Laboratory data

(NH4)2MnF5 | measured | Curie-Weiss temperature -153 K
CsCoCl3 (P63/mmc) | measured | Curie-Weiss temperature -100 K
BaMn(CO3)F2 (Curie-Weiss fit above 90 K) | measured | Curie-Weiss temperature -52 K
EuO (Fm-3m, rock-salt, approximate) | measured | Curie-Weiss temperature 80 K